Reported measurements

Ti4Pb (P63/mmc, Ni3Sn type) was studied experimentally, and its unit cell equals a = 5.97 Å.
Cs4GeP4Se12 (orthorhombic) was studied experimentally, and its unit cell equals a = 14.327 Å, b = 7.62 Å, c = 24.63 Å.
MgFe2O4 (Fd-3m, spinel, high-temperature form) was studied experimentally, and its unit cell equals a = 8.397 Å.
Tl0.5Pb0.5Sr2CuO5 (P4/mmm, polycrystal, 1201, superconducting sample, onset 60 K, 850 C, quenched, oxygen nonstoichiometric) was studied experimentally, and its unit cell equals a = 3.736 Å, c = 9.022 Å.
As measured, PuO2 (cubic) is found to have a unit cell of a = 5.397 Å.
As measured, NaBi(MoO4)2 (I-4, scheelite-type) is found to have a unit cell of a = 5.267 Å, c = 11.565 Å.
HfC was studied experimentally, and its unit cell equals a = 4.635 Å.
As measured, Tl0.409Rb0.409Fe1.563Se2 (I4/m, powder, I4/m Fe-vacancy-ordered 245 phase, majority phase in phase-separated crystals, along a, 500 K) is found to have a unit cell of a = 8.749 Å.
As measured, Rb2Pt3SnS6 (hexagonal) is found to have a unit cell of a = 7.14 Å, c = 13.59 Å.
CeNi4B (P6/mmm, 298 K) was studied experimentally, and its unit cell equals a = 5.013 Å.
WSi2 (tetragonal) was studied experimentally, and its unit cell equals c = 7.829 Å.
MoNi4 (tetragonal) was studied experimentally, and its unit cell equals a = 5.724 Å, c = 3.564 Å.